{"formula": "CoCl2 (R-3m, CdCl2 type)", "source": "experimental", "Néel temperature [K]": 25}
{"formula": "Eu0.8Y0.2MnO3", "source": "experimental", "Néel temperature [K]": 47}